Experimental results

AsS (β, realgar, 298.15 K) | lab-measured | standard entropy 63.5 J/(mol K)